{"formula": "Mg2MnRh5B2 (P4/mbm, ordered Ti3Co5B2 type, Curie-Weiss fit above 160 K, for Mn)", "source": "experimental", "effective paramagnetic moment [μB]": 3.2}
{"formula": "CePt2Ge2 (for Ce)", "source": "experimental", "effective paramagnetic moment [μB]": 2.5}
{"formula": "Ho (P63/mmc, hcp, for Ho)", "source": "experimental", "effective paramagnetic moment [μB]": 10.8}
{"formula": "K3Mn(CN)6 (low-spin d4, at about 300 K, for Mn, 300 K)", "source": "experimental", "effective paramagnetic moment [μB]": 3.5}
{"formula": "K3Fe(CN)6 (low-spin Fe3+, temperature dependent, for Fe)", "source": "experimental", "effective paramagnetic moment [μB]": 2.3}
{"formula": "ErBa2Cu3O7 (oxygen-deficient O(7-δ), δ not stated; from susceptibility above Tc, for Er)", "source": "experimental", "effective paramagnetic moment [μB]": 9.33}
{"formula": "Mn(NH4)2(SO4)2(H2O)6 (for Mn)", "source": "experimental", "effective paramagnetic moment [μB]": 5.85}
{"formula": "TbPd2Sn (Fm-3m, L2_1 (Heusler), for Tb)", "source": "experimental", "effective paramagnetic moment [μB]": 9.95}
{"formula": "Bi1.6Fe0.095Ti2O7 (Fd-3m, pyrochlore, oxygen-deficient, O7-δ; moment at the stated temperature, for Fe, 77 K)", "source": "experimental", "effective paramagnetic moment [μB]": 5.49}
{"formula": "YbH2.96 (apparent value at this temperature, for Yb, 300 K)", "source": "experimental", "effective paramagnetic moment [μB]": 4.37}
{"formula": "TmPdSb (F-43m, MgAgAs type, for Tm)", "source": "experimental", "effective paramagnetic moment [μB]": 8.06}
{"formula": "Cr2O3 (approximate, above the Neel temperature, for Cr)", "source": "experimental", "effective paramagnetic moment [μB]": 3.8}
{"formula": "UPdIn (P-62m, Fe2P type, Curie-Weiss fit above 100 K, same along a and c, for U)", "source": "experimental", "effective paramagnetic moment [μB]": 2.87}
{"formula": "URu2Al10 (YbFe2Al10 type, Curie-Weiss fit above 150 K, for U, along [001])", "source": "experimental", "effective paramagnetic moment [μB]": 3.07}
{"formula": "PrMg (Pm-3m, cubic, for Pr)", "source": "experimental", "effective paramagnetic moment [μB]": 3.4}
{"formula": "Bi1.576Fe0.8070Nb1.370O7 (Fd-3m, pyrochlore, Curie-Weiss behaviour above 150 K, for Fe)", "source": "experimental", "effective paramagnetic moment [μB]": 4.84}